Measured properties

- LiTaO3 (at 633 nm, 3m, effective rc, clamped): Pockels coefficient (measured) 24 pm/V
- LiNbO3 (at 1320 nm, r13, unclamped, congruent, 3 mol% Ti doped): Pockels coefficient (measured) 9.3 pm/V
- ZnS (at 550 nm): Pockels coefficient (measured) 2.1 pm/V
- LiTaO3 (R3c, at 633 nm, r22): Pockels coefficient (measured) -0.2 pm/V
- Bi4Ge3O12 (at 632.8 nm, r41, unclamped): Pockels coefficient (measured) 0.95 pm/V
- LiNbO3 (r33, unclamped): Pockels coefficient (measured) 32.6 pm/V
- ZnTe (at 590 nm, cubic (-43m), r41, unclamped): Pockels coefficient (measured) 4.45 pm/V
- KH2PO4 (at 546 nm, r63, unclamped): Pockels coefficient (measured) 10.5 pm/V